[measured] Y3Al5O12 (at 633 nm): refractive index = 1.83